Reported measurements

By experiment, one obtains for KReO4 (298 K) a formation enthalpy of -1097 kJ/mol. By experiment, one obtains for GdF3 (298 K) a formation enthalpy of -1691 kJ/mol. Measurements on Bi2S3 (Pnma, 298 K) yield a formation enthalpy of -143.1 kJ/mol. Measurements on MnS (amorphous, precipitated, pink, 298.15 K) yield a formation enthalpy of -213.8 kJ/mol. Measurements on NaHg (298 K) yield a formation enthalpy of -45.2 kJ/mol. Measurements on WC (hexagonal, error above 10%, 298 K) yield a formation enthalpy of -38.1 kJ/mol. Measurements on U3Sn2 (298 K) yield a formation enthalpy of -136.3 kJ/mol. Measurements on MgF2 (298 K) yield a formation enthalpy of -1124.2 kJ/mol.